Laboratory data

As measured, ZnS (F-43m, sphalerite, isotropic average, 298 K) is found to have a shear modulus of 31.5 GPa. As measured, Mn0.801Ni0.199 (polycrystal, composition converted from 79Mn-21Ni wt%) is found to have a shear modulus of 36 GPa. BeB2 (ceramic, contains a small amount of Be2B, sample density 2.25 g/cm3) was studied experimentally, and its shear modulus equals 154 GPa. NaCl0.495Br0.505 (Fm-3m, rock salt, Hill average of measured single-crystal elastic constants, 300 K) was studied experimentally, and its shear modulus equals 12.79 GPa. Co (P63/mmc, α, hcp) was studied experimentally, and its shear modulus equals 75 GPa. As measured, Cd (P63/mmc, hcp) is found to have a shear modulus of 24 GPa. PbF2 (Fm-3m, fluorite, Hill average of single-crystal constants, 300 K) was studied experimentally, and its shear modulus equals 22.97 GPa. U (polycrystal, 298 K) was studied experimentally, and its shear modulus equals 73.1 GPa. As measured, Ba3(B3O6)2 (R3, β) is found to have a shear modulus of 11 GPa. Mg2SiO4 (forsterite) was studied experimentally, and its shear modulus equals 81 GPa. Sn (polycrystal, β, random orientation) was studied experimentally, and its shear modulus equals 16.67 GPa. MgO (isotropic average from single-crystal moduli, 1800 K) was studied experimentally, and its shear modulus equals 94.5 GPa. As measured, SnSe (Pnma, α) is found to have a shear modulus of 16 GPa. Ni (99.7% purity, 873 K) was studied experimentally, and its shear modulus equals 66 GPa. As measured, BeO (ceramic, α, hexagonal, 99.5% pure, bulk density 2.90 g/cm3) is found to have a shear modulus of 138 GPa. Ti was studied experimentally, and its shear modulus equals 43.3 GPa. As measured, Mg (cph) is found to have a shear modulus of 17 GPa. As measured, MgAl2O4 (spinel, Voigt-Reuss-Hill average, 298 K) is found to have a shear modulus of 108.5 GPa. As measured, AlB12 (ceramic) is found to have a shear modulus of 182 GPa. As measured, Ni (polycrystal, annealed, commercial grade A) is found to have a shear modulus of 75.8 GPa. TiB2 (P6/mmm, 300 K) was studied experimentally, and its shear modulus equals 230 GPa. As measured, Ni (commercially pure nickel (Ni 200), 299 K) is found to have a shear modulus of 79.6 GPa. Mg3Al2Si3O12 (garnet) was studied experimentally, and its shear modulus equals 90 GPa. As measured, UO2 (cubic) is found to have a shear modulus of 74.12 GPa.